compound & method & solid solubility [per cm³] \\
\hline
Ge (maximum, for In) & experiment & 4e+18 \\
SiC (maximum, at high growth temperature, for As) & experiment & 5e+16 \\
InAs (Zn and S co-doped, Zn/S = 3:1, for Zn + S, 973 K) & experiment & 2e+20 \\
Si (near the melting point of Si, for C) & experiment & 4e+17 \\
Si (maximum, for Sb, 1523 K) & experiment & 7e+19 \\
SiC (4H, maximum, approximate, for Al) & experiment & 2e+21 \\
Si (intrinsic at diffusion temperature, for Cu, 1523 K) & experiment & 1.4e+18 \\
SiC (growth on (0001) face, for Ga, 2573 K) & experiment & 1.2e+19 \\
SiC (for Al) & experiment & 1e+21 \\
Si (maximum equilibrium (retrograde) solubility, for Sb) & experiment & 6.5e+19 \\
Si (for Sb, 1339 K) & experiment & 4.65e+19 \\
SiC (solubility limit, for Ta) & experiment & 2e+17 \\
Si (at the melting point of Si, for C) & experiment & 3e+17 \\
SiC (P63mc, 6H, maximum, approximate, for V) & experiment & 4e+17 \\
Si (maximum, for Cr) & experiment & 5e+15 \\
Si (for Se, 1473 K) & experiment & 7e+16 \\